GaInP2 and Ga4Pb4GeS12 have bandgaps of 1.9 and 2.35 eV, respectively.

FeBe2 has a bandgap of 0 eV. It is a metal.

For iron diphosphide (FeP2), the bandgap is about 0.37 eV.